Experiments find that P4N4F8 (P21/c, cyclic tetramer, monoclinic, molecular crystal, for P-F) has a bond length of 1.51 Å.
Experiments find that Cs3BP2 (C2/c, for B-P) has a bond length of 1.771 Å.
Experiments find that AlN (for Al-N) has a bond length of 1.892 Å.
Experiment gives Hg (R-3m, α-Hg, for Hg-Hg, 234 K) a bond length of 2.99 Å.
Experiments find that NiCl2(H2O)2 (for Ni-Cl) has a bond length of 2.43 Å.
Experiment gives PtBi2 (r, average of six distances, for Pt-Bi, 298 K) a bond length of 2.76 Å.
Experiments find that NdMnGa (Fd-3m, MgCu2 type, Nd to mixed Mn/Ga site, 12 neighbours, for Nd-Mn) has a bond length of 3.278 Å.
Experiments find that FeP4 (monoclinic, average, P atoms with three P neighbours, for P-P) has a bond length of 2.239 Å.